Experimental results

composition	heat capacity (experimental) [J/(mol K)]
UO2SO4 (298 K)	145
Th	27.31
Ag2Te (288 to 373 K)	96.6
FeMoO4 (298 K)	118.5
Au (298 K)	26.6
CaCO3 (R-3c, calcite, fine, 98.66% pure, contains water, 296.5 K)	82.85
PbO (296 K)	48.4
S (rhombic, 273 to 305 K)	23.06
BN (ceramic, hexagonal, 298 K)	19.4
SbCl3 (298 K)	107.9
CdSe (hexagonal, point group 6mm, 298 K)	49.4
SiO2 (amorphous, fused quartz, 273 K)	42.2
K	27.8
Cu (Regnault 1840s value)	25.3
Mn (mean over 0 to 100 C, 273 to 373 K)	27.9
CuCl2 (α, 298.15 K)	71.865
ZnCl2 (298.15 K)	76.57
SiC (F-43m, 3C, 300 K)	27.09
BeSO4 (298 K)	86.69
Re (mean over 0-100 C, 273 to 373 K)	26.1
Pd (fcc, 298 K)	26
Th (300 K)	27.4
Fe	26.89
Pb (mean over 20-100 C, 293 to 373 K)	26.9